Measured properties

Experiments find that La2O3 (MBE La2O3, with GaN, La2O3's edge is higher) has a size of the conduction band offset of 1.5 eV.
Experiments find that SiC (4H, 8 degree miscut substrate, with MgO) has a size of the conduction band offset of 0.92 eV.